Experimental results

As measured, SrTiO3 (Pm-3m, (100) face, cubic, Berkovich tip, 3000 uN load) is found to have a nanoindentation hardness of 11.7 GPa.

As measured, BN (polycrystal, cubic, approximate value, Berkovich indenter) is found to have a nanoindentation hardness of 55 GPa.

As measured, Si (amorphous, film, hydrogenated a-Si:H, Si-implanted 1e14 cm-2) is found to have a nanoindentation hardness of 10.1 GPa.

Ni50Mn26.25Ga23.75 (Fm-3m, austenite, individual grain of a polycrystal, along [23-1], 298 K) was studied experimentally, and its nanoindentation hardness equals 3.39 GPa.

As measured, Si (polycrystal, bulk Siemens polysilicon) is found to have a nanoindentation hardness of 10 GPa.

Ni0.802P0.198 (amorphous, film, electroless, 50 nm peak indentation depth) was studied experimentally, and its nanoindentation hardness equals 6.5 GPa.

As measured, Bi2Se3 (film, Se-deficient, Bi-rich, c-axis-oriented film on InP(111)) is found to have a nanoindentation hardness of 5.4 GPa.

Si (crystalline, approximate value) was studied experimentally, and its nanoindentation hardness equals 10 GPa.